Experiments find that SnBi2S4 (hexagonal) has a band gap of 0.54 eV.
Experiments find that Cu2O (direct, approximate value) has a band gap of 2.0 eV.
Experiment gives Al2O3 (hexagonal) a band gap of 8.3 eV.
Experiments find that ZnS0.5Te0.5 has a band gap of 2.36 eV.
Experiments find that Ag2In2SiS6 (monoclinic) has a band gap of 2.41 eV.
Experiment gives ZrO2 (film, ALD-deposited) a band gap of 5.5 eV.
Experiment gives ZrS2 a band gap of 1.68 eV.
Experiments find that GaSb (zero-temperature limit, 0 K) has a band gap of 0.81 eV.
Experiments find that FeSi2 (Cmce, film, β, indirect, epitaxial film on Si, strained, optical absorption, 298 K) has a band gap of 0.77 eV.
Experiment gives ZnS (cubic, direct, near 0 K, 0 K) a band gap of 3.78 eV.
Experiment gives HfO2 (bulk) a band gap of 5.5 eV.
Experiments find that C (diamond, type IIa) has a band gap of 5.47 eV.
Experiment gives TiO2 (rounded value quoted jointly for TiO2 and SrTiO3) a band gap of 3.0 eV.
Experiment gives TiO2 a band gap of 3.22 eV.
Experiments find that SrGeOS2 (orthorhombic) has a band gap of 3.9 eV.
Experiment gives Cs2Cd3Te4 (direct, undoped) a band gap of 2.45 eV.
Experiments find that In2Te3 (α, indirect, optical, 300 K) has a band gap of 1.03 eV.
Experiment gives SnO2 (P42/mnm, rutile, direct, light polarised perpendicular to c, in the basal plane) a band gap of 3.57 eV.
Experiment gives HgGa2S4 (indirect) a band gap of 2.79 eV.
Experiment gives C (diamond, pure bulk) a band gap of 5.4 eV.
Experiments find that CrSi2 (thermal gap from intrinsic region, intrinsic resistivity vs temperature) has a band gap of 0.32 eV.
Experiment gives ZnTe (F-43m, sphalerite, conduction minimum at Gamma) a band gap of 2.25 eV.
Experiments find that CdIn2Se4 (β, indirect, absorption, 300 K) has a band gap of 1.3 eV.
Experiment gives Ga0.52In0.48P (film, direct, lattice matched to GaAs, photoluminescence) a band gap of 1.87 eV.